Laboratory data

Researchers measured VF3 (for V, 293 K) and found that its effective paramagnetic moment is 2.55 μB. When U0.5Th0.5Al3 (Curie-Weiss fit above 100 K, for U) is measured, the effective paramagnetic moment is 3 μB. Researchers measured NpRh3 (Pm-3m, AuCu3 type, Curie-Weiss fit above 125 K, for Np, 125 to 300 K) and found that its effective paramagnetic moment is 3.63 μB. Researchers measured Pr2O3 (for Pr, 298 K) and found that its effective paramagnetic moment is 3.71 μB. When La0.83Sr0.13MnO2.98 (rhombohedral perovskite, enhanced above spin-only value, attributed to superparamagnetic clusters, for Mn) is measured, the effective paramagnetic moment is 5.61 μB. When K2ReI6 (orthorhombic, with Curie-Weiss correction, for Re, 300 K) is measured, the effective paramagnetic moment is 3.32 μB. When NpBe13 (Fm-3c, NaZn13 type, one of two Curie-Weiss regions, break at 70 K, for Np) is measured, the effective paramagnetic moment is 2.35 μB. Researchers measured PuPd3 (Pm-3m, AuCu3 type, for Pu) and found that its effective paramagnetic moment is 1 μB.